Experiment gives CdS (direct, 0 K) a band gap of 2.53 eV.

Experiment gives InP (298 K) a band gap of 1.27 eV.